Rb4GeP4Se12 is a semiconductor whose forbidden gap is around 2.0 eV. RbTaGeS5 is a semiconductor whose forbidden gap is approximately 1.92 eV.